Laboratory data

U(Pt0.99Pd0.01)3 (large-moment antiferromagnetic phase, annealed) was studied experimentally, and its Néel temperature equals 1.8 K.

CeCu2Si2 (A/S-type crystal, onset of spin-density-wave A-phase) was studied experimentally, and its Néel temperature equals 0.7 K.

U0.5Th0.5P was studied experimentally, and its Néel temperature equals 115 K.

CePdSi2 (Cmcm, CeNiSi2 type, upper of two transitions) was studied experimentally, and its Néel temperature equals 7 K.

As measured, Fe2O3 (R-3c, α, rhombohedral) is found to have a Néel temperature of 945 K.

CrAs (Pnma, MnP type, helimagnetic to paramagnetic transition) was studied experimentally, and its Néel temperature equals 265 K.

MnCoSi (Pnma, TiNiSi type) was studied experimentally, and its Néel temperature equals 410 K.

As measured, (NH4)2FeF5 (β) is found to have a Néel temperature of 13.1 K.

EuZn2 was studied experimentally, and its Néel temperature equals 20 K.

As measured, Dy (P63/mmc, hcp, onset of incommensurate helical order) is found to have a Néel temperature of 178.5 K.

TmMn0.5Fe0.5O3 (P63cm, powder, hexagonal) was studied experimentally, and its Néel temperature equals 105 K.

As measured, HoCo2Si2 (powder, tetragonal) is found to have a Néel temperature of 13 K.

As measured, CaYCrO4 (Cmce, canted antiferromagnet) is found to have a Néel temperature of 140 K.

LaFe0.5V0.5O3 (G-type) was studied experimentally, and its Néel temperature equals 299 K.

NdMn1.6Cr0.4Si2 (Mn sublattice ordering) was studied experimentally, and its Néel temperature equals 260 K.

Tm2Fe3Si5 (powder) was studied experimentally, and its Néel temperature equals 1.1 K.

CuSO4 was studied experimentally, and its Néel temperature equals 35 K.

As measured, MnCl2(H2O)4 (monoclinic) is found to have a Néel temperature of 1.66 K.

As measured, Mn2As (tetragonal) is found to have a Néel temperature of 573 K.

CeCu2Si2 was studied experimentally, and its Néel temperature equals 0.8 K.

Eu (bcc) was studied experimentally, and its Néel temperature equals 90 K.

As measured, Tb (hexagonal sites) is found to have a Néel temperature of 230 K.

As measured, FeI2 is found to have a Néel temperature of 9 K.

As measured, Tb (hcp) is found to have a Néel temperature of 229 K.